NH4NO3 (II, to IV, 380 K) was studied experimentally, and its transition pressure equals 0.39 GPa.

HfW2O8 (α, cubic, to orthorhombic γ) was studied experimentally, and its transition pressure equals 0.62 GPa.

As measured, AlN (P63mc, wurtzite, to rock-salt structure) is found to have a transition pressure of 22.9 GPa.

Dy (R-3m, polycrystal, hR24 (distorted fcc), to monoclinic C2/m, 298 K) was studied experimentally, and its transition pressure equals 82 GPa.